Measured properties

- Re2O7 (orthorhombic): unit cell (lab-measured) c = 12.5 Å
- InN (cubic, 300 K): unit cell (lab-measured) a = 4.98 Å
- HYBa2Cu3O6.7 (after hydrogenation): unit cell (lab-measured) c = 11.713 Å
- ZnO (P63mc, wurtzite): unit cell (lab-measured) a = 3.22 Å, c = 5.16 Å
- Tl2S (R3, distorted anti-CdI2 type): unit cell (lab-measured) a = 12.2 Å, c = 18.17 Å
- Cu3.39Fe0.61S4 (P-3m1, nukundamite): unit cell (lab-measured) a = 3.78 Å, c = 11.2 Å
- Cu3Sb (TiCu3 type, high-temperature): unit cell (lab-measured) a = 5.46 Å
- (Zn(OH)2)3ZnSO4(H2O)5 (triclinic, some disorder): unit cell (lab-measured) a = 8.354 Å, b = 8.35 Å, c = 11.001 Å
- Pr3NiGe2 (La3NiGe2 type): unit cell (lab-measured) a = 11.81 Å, b = 4.292 Å, c = 11.611 Å
- Sm2Zr2O7 (Fd-3m): unit cell (lab-measured) a = 10.548 Å
- NbC0.92 (fcc): unit cell (lab-measured) a = 4.464 Å
- Mg(NH3)6I2 (Fm-3m, K2PtCl6 type (J1_1)): unit cell (lab-measured) a = 11 Å
- Ca10(PO4)6(OH)2 (P63/m, hydroxylapatite): unit cell (lab-measured) a = 9.4 Å, c = 6.9 Å
- Pa (Im-3m, β, bcc, 1459 K): unit cell (lab-measured) a = 3.81 Å
- Cd2MnTeO6 (Mn3TeO6 type): unit cell (lab-measured) a = 9.06 Å
- Y0.88Th0.12B6 (cubic): unit cell (lab-measured) a = 4.101 Å
- In2S3 (Fd-3m, β (H1_1), modification above 300 C): unit cell (lab-measured) a = 10.74 Å
- Li2FeSiO4 (P21/n): unit cell (lab-measured) a = 8.231 Å, b = 5.022 Å, c = 8.232 Å
- NbGe0.15 (cubic Nb3Ge, Ge-poor limit of Nb3Ge phase at 1600 C): unit cell (lab-measured) a = 5.177 Å
- Co2TiSn (Fm-3m, powder, AlCu2Mn type): unit cell (lab-measured) a = 6.06 Å
- Pr0.4Dy0.6Al2: unit cell (lab-measured) a = 7.9 Å
- NaOH(H2O)4: unit cell (lab-measured) a = 15.47 Å, b = 4.04 Å, c = 9.44 Å
- K2TiO3 (orthorhombic): unit cell (lab-measured) a = 10.04 Å, b = 6.95 Å, c = 5.46 Å
- AmF3 (D0_6): unit cell (lab-measured) a = 4.07 Å, c = 7.23 Å
- La2CuO4 (orthorhombic K2NiF4 type): unit cell (lab-measured) a = 5.406 Å, b = 5.37 Å, c = 13.15 Å
- NbSn2 (orthorhombic): unit cell (lab-measured) a = 5.655 Å
- Pb2MnWO6 (monoclinic): unit cell (lab-measured) a = 4.063 Å, b = 4.033 Å, c = 4.063 Å
- Ca (γ cI2): unit cell (lab-measured) a = 4.477 Å
- CePtGe2 (YIrGe2 type): unit cell (lab-measured) a = 4.428 Å, b = 16.48 Å, c = 8.795 Å
- U3O8 (orthorhombic): unit cell (lab-measured) b = 11.94 Å
- Ho2(SO4)3(H2O)8 (monoclinic): unit cell (lab-measured) b = 6.7 Å, c = 18.197 Å
- CaMn(SiO3)2 (johannsenite, diopside type): unit cell (lab-measured) c = 5.27 Å